Laboratory data

Experiment gives Si (density-of-states, all valleys included, 300 K) an electron mass of 1.1 m_e.
Experiments find that SnO2 (P42/mnm, rutile, polaron mass, perpendicular to c, transverse) has an electron mass of 0.3 m_e.
Experiments find that InAs (Gamma6 band edge) has an electron mass of 0.023 m_e.
Experiment gives InP (F-43m, zincblende, bare band edge mass, converted from polaron mass, 4.2 K) an electron mass of 0.076 m_e.
Experiment gives InAs (Gamma valley, 0 K) an electron mass of 0.026 m_e.
Experiments find that Ag2Te (β, cubic) has an electron mass of 0.11 m_e.
Experiments find that PbTe (longitudinal, 300 K) has an electron mass of 0.35 m_e.
Experiment gives Si (density-of-states, from measured longitudinal and transverse masses) an electron mass of 1.1 m_e.
Experiment gives InP (at zone centre, band edge) an electron mass of 0.077 m_e.
Experiment gives HgTe (1.4e+18 carriers per cm³, n-type, at the Fermi level, 85 K) an electron mass of 0.054 m_e.
Experiments find that ZnSe (n-type, heavily doped) has an electron mass of 0.17 m_e.
Experiment gives GaN (P63mc, wurtzite) an electron mass of 0.18 m_e.
Experiment gives Cd0.204Hg0.796Te (7e+14 carriers per cm³, band edge, from fit to cyclotron resonance, 2.1 K) an electron mass of 0.0047 m_e.
Experiments find that PbSe (longitudinal, 298 K) has an electron mass of 0.085 m_e.
Experiment gives Si (band curvature mass, longitudinal, 298 K) an electron mass of 0.9 m_e.
Experiment gives ZnAs2 (P21/c, monoclinic) an electron mass of 0.35 m_e.
Experiments find that Ge (Fd-3m, diamond, density-of-states, 4 K) has an electron mass of 0.56 m_e.
Experiment gives GaAs (parabolic mass near band bottom, 4 K) an electron mass of 0.067 m_e.
Experiments find that CdS (average over directions if wurtzite) has an electron mass of 0.21 m_e.
Experiments find that GaAs (weighted average over directions) has an electron mass of 0.067 m_e.
Experiment gives GaAs (density-of-states, single spherical valley, 300 K) an electron mass of 0.068 m_e.
Experiments find that C (bilayer graphene, cyclotron effective mass, gated bilayer on oxidised silicon, carrier density 1.5e11 to 5e12 per cm2, in the basal plane) has an electron mass of 0.035 m_e.
Experiment gives Ge (density-of-states, six or four valleys included, derived from longitudinal and transverse masses) an electron mass of 0.56 m_e.
Experiments find that InAs (F-43m, zincblende) has an electron mass of 0.024 m_e.
Experiment gives CrSi2 (P6222, C40, density-of-states, approximate) an electron mass of 7 m_e.
Experiments find that ZnS (P63mc, wurtzite, average of parallel and perpendicular to c) has an electron mass of 0.28 m_e.
Experiments find that ZnSe (bare mass, polaron effect removed) has an electron mass of 0.14 m_e.
Experiment gives Bi2Se3 (R-3m, trigonal, density-of-states) an electron mass of 0.15 m_e.
Experiments find that ZnSe (polaron mass) has an electron mass of 0.15 m_e.
Experiment gives InP (298 K) an electron mass of 0.078 m_e.
Experiment gives Cd3As2 (degenerate electron gas, some samples Ge-doped) an electron mass of 0.05 m_e.
Experiments find that InP has an electron mass of 0.079 m_e.